{"formula": "GaAs (double donor, lower of its two levels, for As antisite (As_Ga))", "source": "experimental", "defect level above the valence band [eV]": 0.52}
{"formula": "SiC (6H, acceptor, for Ga)", "source": "experimental", "defect level above the valence band [eV]": 0.29}
{"formula": "GaAs (F-43m, zincblende, acceptor, for Cu)", "source": "experimental", "defect level above the valence band [eV]": 0.47}
{"formula": "Si (irradiated Al-doped, tentative interstitial dopant assignment, for Al interstitial)", "source": "experimental", "defect level above the valence band [eV]": 0.395}